Task: give the experimental result for MgF2 (at 10-30 GHz, along c, 300 K).
Answer: static permittivity 4.8

Task: give the experimental result for CdSe (P63mc, wurtzite, clamped, in the basal plane).
Answer: static permittivity 9.5